Values from experiment

Experiments find that Bi2Te3 (R-3m, pocket principal axis m1) has a hole mass of 0.031 m_e.

Experiments find that In0.5Ga0.5As (light holes) has a hole mass of 0.052 m_e.

Experiment gives C (Fd-3m, diamond, mean mass at valence band top) a hole mass of 0.7 m_e.

Experiments find that PbSe (Fm-3m, NaCl type, density-of-states, 300 K) has a hole mass of 0.34 m_e.

Experiment gives CdIn2S4 a hole mass of 0.3 m_e.

Experiments find that Si (weighted average) has a hole mass of 0.56 m_e.

Experiments find that NiO (Fm-3m, rocksalt) has a hole mass of 6 m_e.

Experiments find that CdS (directional geometric average mass) has a hole mass of 1.4 m_e.

Experiments find that SiC (wurtzite, six-layer hexagonal cell) has a hole mass of 1 m_e.

Experiments find that Bi2Te3 (six valleys, longitudinal, 298 K) has a hole mass of 0.21 m_e.

Experiments find that Si has a hole mass of 0.52 m_e.

Experiments find that In0.53Ga0.47As (along [110], heavy holes) has a hole mass of 0.56 m_e.

Experiments find that GaP (4 K) has a hole mass of 0.6 m_e.

Experiments find that GaSb (zincblende, light holes, 300 K) has a hole mass of 0.05 m_e.

Experiments find that CdSe (along c) has a hole mass of 1.1 m_e.

Experiment gives Ge (Fd-3m, diamond, split-off, 300 K) a hole mass of 0.095 m_e.

Experiments find that P (black phosphorus, cyclotron mass, field perpendicular to bc plane, 10.4 meV) has a hole mass of 0.17 m_e.

Experiments find that CdTe (F-43m, zincblende, heavy holes) has a hole mass of 1 m_e.

Experiments find that Si (Fd-3m, diamond, light holes, 1.3 to 4.2 K) has a hole mass of 0.15 m_e.

Experiments find that Si (approximate, averaged over direction, heavy holes) has a hole mass of 0.5 m_e.

Experiments find that AgBr (polaron mass, 111 ellipsoid, at 5 K or lower, longitudinal, 5 K) has a hole mass of 1.7 m_e.

Experiments find that Si (p-type, light holes, 4 K) has a hole mass of 0.16 m_e.

Experiment gives Ge (density-of-states) a hole mass of 0.3 m_e.

Experiments find that CdS (hexagonal, top valence band, along c) has a hole mass of 5 m_e.